{"formula": "Al2O3 (polycrystal, 273 to 1400 K)", "source": "measured", "linear thermal expansion coefficient [10⁻⁶/K]": 8.25}
{"formula": "Y2O3 (ceramic, 298 to 1773 K)", "source": "measured", "linear thermal expansion coefficient [10⁻⁶/K]": 8.7}
{"formula": "SiO2 (amorphous, fused silica fiber)", "source": "measured", "linear thermal expansion coefficient [10⁻⁶/K]": 0.54}
{"formula": "Mg (P63/mmc, polycrystal, hcp, 123 K)", "source": "measured", "linear thermal expansion coefficient [10⁻⁶/K]": 17.9}
{"formula": "Al6Si2O13 (ceramic, mullite, 313 to 673 K)", "source": "measured", "linear thermal expansion coefficient [10⁻⁶/K]": 4.2}
{"formula": "C (Fd-3m, diamond, 373 K)", "source": "measured", "linear thermal expansion coefficient [10⁻⁶/K]": 1.5}
{"formula": "Yb0.25Y0.75Al3(BO3)4 (in the basal plane, 298 to 573 K)", "source": "measured", "linear thermal expansion coefficient [10⁻⁶/K]": 2}
{"formula": "Mg2SiO4 (Pnma, ceramic, forsterite, not stated whether mean up to T, 1773 K)", "source": "measured", "linear thermal expansion coefficient [10⁻⁶/K]": 11}
{"formula": "Yb2(WO4)3 (orthorhombic, along b, 473 to 1073 K)", "source": "measured", "linear thermal expansion coefficient [10⁻⁶/K]": -2.65}
{"formula": "ZrO2 (β)", "source": "measured", "linear thermal expansion coefficient [10⁻⁶/K]": 13}
{"formula": "Ti (polycrystal, α, random orientation, mean coefficient, most probable value from several measurements, 293 to 973 K)", "source": "measured", "linear thermal expansion coefficient [10⁻⁶/K]": 9.7}
{"formula": "Mg (in the basal plane, 293 to 373 K)", "source": "measured", "linear thermal expansion coefficient [10⁻⁶/K]": 25.6}
{"formula": "Al2TiO5 (listed at 1000 °C, unclear if mean; very low below 300 °C, along a)", "source": "measured", "linear thermal expansion coefficient [10⁻⁶/K]": 11.8}
{"formula": "MgO (ceramic, mean up to the stated temperature)", "source": "measured", "linear thermal expansion coefficient [10⁻⁶/K]": 13.6}
{"formula": "Bi2V0.85Ti0.15O5.5 (γ, oxygen-deficient (5.5-δ), 298 to 1073 K)", "source": "measured", "linear thermal expansion coefficient [10⁻⁶/K]": 9.93}
{"formula": "Al (99.99% Al, mean over range, 293 to 773 K)", "source": "measured", "linear thermal expansion coefficient [10⁻⁶/K]": 27.68}